When Si3N4 (ceramic, hot-pressed with MgO sintering aid, 298 K) is measured, the Young's modulus is 300 GPa.